Laboratory data

- SrFe12O19 (P63/mmc, magnetoplumbite): Curie temperature (experimental) 740 K
- Fe2P (P-62m, hexagonal, first-order transition): Curie temperature (experimental) 217 K
- GdCo2Fe2B: Curie temperature (experimental) 770 K
- Cd0.98In0.02Cr2Se4 (in 0.9 kOe field, extrapolated from steepest part of magnetization curve): Curie temperature (experimental) 137.5 K
- Ni85P15 (amorphous): Curie temperature (experimental) 190 K
- EuS (Fm-3m, rocksalt): Curie temperature (experimental) 17 K
- LiFe5O8: Curie temperature (experimental) 903 K
- Ni3Al (Pm-3m, polycrystal, Cu3Au type): Curie temperature (experimental) 38.5 K
- Ca2CrReO6 (double perovskite): Curie temperature (experimental) 360 K
- CrTe (hexagonal): Curie temperature (experimental) 330 K
- Ni3Pt (Pm-3m, L1_2 (Cu3Au type), ordered state, approximate): Curie temperature (experimental) 288 K
- Mn5Ge3 (film): Curie temperature (experimental) 297 K
- GdFe3: Curie temperature (experimental) 728 K
- YFe0.6Al0.4O3 (weak ferromagnet (canted antiferromagnet)): Curie temperature (experimental) 332 K
- La0.7Sr0.3MnO3: Curie temperature (experimental) 360 K
- La0.8Ca0.2MnO3 (16O sample, unspecified oxygen excess y): Curie temperature (experimental) 207 K
- Nd0.5Sr0.5MnO3 (on cooling, approximate): Curie temperature (experimental) 252 K
- Y3GaFe4O12: Curie temperature (experimental) 450 K
- La1.4Sr1.6Mn2O7 (layered Sr3Ti2O7 type): Curie temperature (experimental) 100 K
- Dy (P63/mmc, hcp, transition to helical antiferromagnet): Curie temperature (experimental) 86 K
- Y3Fe5O12 (Ia-3d, garnet): Curie temperature (experimental) 550 K
- Sr2FeMoO6 (ordered perovskite, ferrimagnetic Néel temperature): Curie temperature (experimental) 450 K
- Mn3Ga (tetragonal, high-temperature magnetic transition): Curie temperature (experimental) 779 K
- Ba0.50Sr1.50FeMoO6: Curie temperature (experimental) 413 K